Values from experiment

Experiment gives CaLa3.5Nd0.5Ti4O15 (ceramic, microwave frequency) a static permittivity of 43.